Reported measurements

By experiment, one obtains for HfSe2 (P-3m1, C6, optical gap) a temperature slope of the gap of -0.68 meV/K.

By experiment, one obtains for Si (resistivity) a temperature slope of the gap of -0.3 meV/K.

Measurements on Ge (linear empirical fit to measured gap) yield a temperature slope of the gap of -0.39 meV/K.

Measurements on GaAs (F-43m, zincblende, 300 K) yield a temperature slope of the gap of -0.39 meV/K.